CsCdInTe3 is characterized by a band gap of 1.78 eV. Bi2InNbO7 has a wider band gap (2.7 eV) than Zn2In2S5 (2.62 eV). For Zn3In2S6, E_g = 2.81 eV. The conduction band of Zn2In2O5 lies around 2.9 eV above its valence band. Take the band gap of Na2In2SiS6 to be around 3.27 eV.